Laboratory data

compound, source, melting point [°C]
"Na2B4O7(H2O)10 (C2/c, borax)", measured, 60.6
"Al (on freezing, in porcelain crucible, metal not fully pure)", measured, 657.3
NaNO3, measured, 311
KPO3, measured, 798
Hf, measured, 2222
Si (listed as softening temperature), measured, 1420
MgNi2 (congruent), measured, 1180
W0.75Re0.25, measured, 3120